Measured properties

As measured, Pa (body-centered tetragonal, calculated from crystal structure) is found to have a density of 15 g/cm³.

LaB6 was studied experimentally, and its density equals 4.7 g/cm³.

Ag0.93Cu1.07S (II, hexagonal, 373 K) was studied experimentally, and its density equals 6.3 g/cm³.

Al7BSi3O18 (dumortierite) was studied experimentally, and its density equals 3.3 g/cm³.